Measured properties

compound	longitudinal speed of sound (measured) [km/s]
B4C (ceramic, initial density 2.5 g/cm3)	14
Al2Si2O5(OH)4 (kaolinite)	5.5